Laboratory data

Measurements on SrO2 (298 K) yield a formation enthalpy of -641.42 kJ/mol. By experiment, one obtains for HgCl2 a formation enthalpy of -226 kJ/mol. Measurements on OsCl3 (298 K) yield a formation enthalpy of -190.4 kJ/mol. Measurements on Ag2O yield a formation enthalpy of -30.7 kJ/mol. By experiment, one obtains for CaSO4(H2O)2 (298 K) a formation enthalpy of -2024 kJ/mol. By experiment, one obtains for MgSiO3 (enstatite, 298 K) a formation enthalpy of -1549 kJ/mol. Measurements on Hg2F2 (tetragonal, 298 K) yield a formation enthalpy of -492 kJ/mol. By experiment, one obtains for H3PO4 (P21/c, 298 K) a formation enthalpy of -1281 kJ/mol. By experiment, one obtains for TiB a formation enthalpy of -167.2 kJ/mol. Measurements on Au2P3 yield a formation enthalpy of -96 kJ/mol. By experiment, one obtains for NaH2PO4(H2O)2 (298 K) a formation enthalpy of -2128.4 kJ/mol. By experiment, one obtains for CsO2 (298 K) a formation enthalpy of -286 kJ/mol. By experiment, one obtains for SiO2 (α quartz, 298.15 K) a formation enthalpy of -911 kJ/mol. By experiment, one obtains for Rb2TeCl6 (298 K) a formation enthalpy of -1237 kJ/mol. Measurements on MgAl2O4 (Fd-3m, spinel) yield a formation enthalpy of -2299.9 kJ/mol. By experiment, one obtains for Be3N2 a formation enthalpy of -560 kJ/mol.